Measured properties

- SiO2 (P41212, α-cristobalite, isotropic aggregate average from single-crystal elastic constants, 298 K): Poisson's ratio (measured) -0.166
- Al6Si2O13 (ceramic, mullite, dense ceramic): Poisson's ratio (measured) 0.28
- NdB6 (equals c12/(c11+c12), not polycrystal average, along [100], 200 K): Poisson's ratio (measured) 0.134
- La (derived from other measured elastic data): Poisson's ratio (measured) 0.288
- Si (p-type, stress along [111], along [111], 298 K): Poisson's ratio (measured) 0.18
- BN (F-43m, polycrystal, cubic, sintered single-phase compact): Poisson's ratio (measured) 0.138
- Al63.5Cu24.5Fe12 (icosahedral quasicrystal, 298 K): Poisson's ratio (measured) 0.3
- Al2O3 (ceramic, 99.6% alumina): Poisson's ratio (measured) 0.2